Q: What density has been measured for Sb (given as specific gravity, 293 K)?
A: 6.68 g/cm³.

Q: What density has been measured for AlSeBr (P21/m, monoclinic)?
A: 2.98 g/cm³.

Q: What density has been measured for MgBr2 (given as specific gravity)?
A: 3.72 g/cm³.

Q: What density has been measured for Rh (initial density of shock-test sample)?
A: 12.428 g/cm³.

Task: give the experimental result for CaSO4 (anhydrite, 298 K).
Answer: density 2.95 g/cm³

Q: What density has been measured for CdNd2S4 (I-43d, Th3P4 type, calculated from X-ray lattice parameter)?
A: 5.47 g/cm³.

Task: give the experimental result for Cu1.10Pt0.83Pd0.14Bi0.97S2.96 (P212121, lisiguangite).
Answer: density 7.42 g/cm³

Task: give the experimental result for Ti0.7163Cr0.2837 (bcc, brine quenched).
Answer: density 5.027 g/cm³

Task: give the experimental result for Na2MnCl4 (Pbam, Sr2PbO4 type).
Answer: density 2.54 g/cm³

Q: What density has been measured for NaAlSi2O6 (polycrystal, jadeite, approximate, from specific gravity, natural jade)?
A: 3.33 g/cm³.

Task: give the experimental result for RbBr (140 K).
Answer: density 3.404 g/cm³

Q: What density has been measured for Ag2CrO4 (298 K)?
A: 5.62 g/cm³.

Q: What density has been measured for Pb2VO2(SeO3)2Cl (monoclinic, calculated from X-ray cell)?
A: 5.926 g/cm³.

Task: give the experimental result for ZnFe2O4 (Fd-3m, spinel, specific gravity).
Answer: density 5.33 g/cm³

Task: give the experimental result for CrO3 (Ama2).
Answer: density 2.8 g/cm³

Q: What density has been measured for Ca10(PO4)6CO3(H2O) (P63/m, carbonate-apatite, X-ray density, 298 K)?
A: 3.281 g/cm³.

Q: What density has been measured for Lu2SiO5 (Pr-doped)?
A: 7.4 g/cm³.

Q: What density has been measured for NbBr5 (Pbam, orthorhombic, calculated from X-ray cell)?
A: 4.44 g/cm³.

Q: What density has been measured for CaSeO4(H2O)2?
A: 2.7 g/cm³.

Q: What density has been measured for CaFe(SiO3)2 (hedenbergite (monoclinic pyroxene))?
A: 3.55 g/cm³.

Task: give the experimental result for Dy(OH)3.
Answer: density 5.86 g/cm³

Task: give the experimental result for Pd2B (Pnnm, anti-CaCl2 type, calculated from lattice constants).
Answer: density 9.93 g/cm³

Task: give the experimental result for Ca2Al2SiO7 (298 K).
Answer: density 3.048 g/cm³

Task: give the experimental result for Th (Im-3m, β, bcc, solid at melting point, 2028 K).
Answer: density 10.89 g/cm³

Q: What density has been measured for TiCl4 (monoclinic, 194 K)?
A: 2.06 g/cm³.

Q: What density has been measured for BaFe12O19 (hexagonal ferrite)?
A: 5.3 g/cm³.

Task: give the experimental result for ZrN (film, fcc).
Answer: density 7.3 g/cm³

Q: What density has been measured for VC (NaCl type)?
A: 5.649 g/cm³.

Task: give the experimental result for AgCd2GaS4 (orthorhombic, X-ray density from lattice parameters).
Answer: density 4.726 g/cm³

Q: What density has been measured for SiO2 (P41212, cristobalite)?
A: 2.318 g/cm³.

Task: give the experimental result for (NH4)0.4Fe1.05(H2O)2BP2O8(H2O)0.6 (hexagonal, first modification, calculated from X-ray cell).
Answer: density 2.514 g/cm³

Q: What density has been measured for PbO (massicot, orthorhombic)?
A: 9.641 g/cm³.